Q: What superconducting temperature has been measured for Bi2Sr2CaCu2O8 (Bi-2212, oxygen content 8-delta)?
A: 90 K.

Q: What superconducting temperature has been measured for La1.85Ca0.15CuO4 (transition midpoint; nominal O4)?
A: 19.5 K.

Q: What superconducting temperature has been measured for Sr4C60 (noncubic)?
A: 4.4 K.

Q: What superconducting temperature has been measured for Tc (hcp)?
A: 7.7 K.

Task: give the experimental result for YBa2Cu3O7 (specific heat anomaly).
Answer: superconducting temperature 91 K

Task: give the experimental result for HgBa2Ca4Cu5O12 (Hg1245, ideal formula given).
Answer: superconducting temperature 108 K

Q: What superconducting temperature has been measured for MoN (Fm-3m, film, B1, ion beam assisted deposition, stoichiometric, imperfect crystal)?
A: 5.8 K.

Task: give the experimental result for HfV2 (Fd-3m, C-15).
Answer: superconducting temperature 8.7 K

Q: What superconducting temperature has been measured for GdBa2Cu2.925Ni0.075O6.96?
A: 79 K.

Q: What superconducting temperature has been measured for Al (amorphous)?
A: 5.84 K.

Task: give the experimental result for YBa2Cu3O7 (123, approximate).
Answer: superconducting temperature 92 K

Q: What superconducting temperature has been measured for Al (polycrystal, cubic)?
A: 1.175 K.